Laboratory data

compound, source, density [g/cm³]
"Ag2Hg3 (γ, cubic, composition given as 56-57% Hg)", lab-measured, 13
Na3AlF6, lab-measured, 3
"C60 (fullerene, crystalline samples before compression)", lab-measured, 1.7
"MnI2 (P-3m1, CdI2 type)", lab-measured, 5